compound	density (experimental) [g/cm³]
NaAlSi3O8 (high albite)	2.605
AsSe9 (amorphous, vitreous)	4.4
Ag3Sb (dyscrasite)	9.74
Ca4Al2(OH)14(H2O)6 (P21, hydrocalumite)	2.15